Laboratory data

Experiment gives MgO (ceramic, 99.5% pure, 98% dense, recommended values, 300 K) a thermal conductivity of 0.48 W/(cm K).

Experiments find that Zr (commercial purity, typical value, 298 K) has a thermal conductivity of 0.2 W/(cm K).

Experiments find that TlBr0.44I0.56 (KRS-5) has a thermal conductivity of 0.0055 W/(cm K).

Experiments find that Al2O3 (R-3c, corundum, along c, 318.6 K) has a thermal conductivity of 0.33 W/(cm K).

Experiment gives C (Fd-3m, diamond, natural diamond, highest reported value, near the maximum, 65 K) a thermal conductivity of 175 W/(cm K).

Experiment gives Pt (600 K) a thermal conductivity of 0.72 W/(cm K).

Experiment gives Sc2O3 (713 K) a thermal conductivity of 0.042 W/(cm K).

Experiment gives Ni (at least 99.9% pure, 10 K) a thermal conductivity of 6 W/(cm K).

Experiments find that KH2PO4 (145.9 K) has a thermal conductivity of 0.014 W/(cm K).

Experiment gives C (Fd-3m, polycrystal, diamond, CVD plate, in-plane, natural 1.1% 13C, 298 K) a thermal conductivity of 18 W/(cm K).

Experiment gives Cu (highly purified specimen, 600 K) a thermal conductivity of 3.8 W/(cm K).

Experiment gives Al2O3 (50 K) a thermal conductivity of 60 W/(cm K).